{"formula": "BaAl2Si2O8 (celsian)", "source": "lab-measured", "unit cell": "a = 8.63 Å, b = 13.1 Å, c = 14.41 Å"}
{"formula": "Tb3Fe27.2V1.8H5.2 (powder)", "source": "lab-measured", "unit cell": "a = 10.646 Å, b = 8.563 Å, c = 9.707 Å"}
{"formula": "Ca4Gd6(SiO4)6(OH)2 (P63/m, apatite)", "source": "lab-measured", "unit cell": "a = 9.43 Å, c = 6.89 Å"}
{"formula": "Cr2N (hcp)", "source": "lab-measured", "unit cell": "a = 2.74 Å, c = 4.45 Å"}
{"formula": "Ni0.98Zn0.02O (film, [111]-oriented 80 nm film on sapphire)", "source": "lab-measured", "unit cell": "a = 4.15 Å"}
{"formula": "CaSn3 (Pm-3m, ordered Cu3Au type)", "source": "lab-measured", "unit cell": "a = 4.742 Å"}
{"formula": "TlNCO (I4/mcm, cyanate, tetragonal, 298 K)", "source": "lab-measured", "unit cell": "a = 6.39 Å, c = 7.41 Å"}
{"formula": "Cs3Rh(NO2)6 (J2_1 or related cubic structure)", "source": "lab-measured", "unit cell": "a = 11.32 Å"}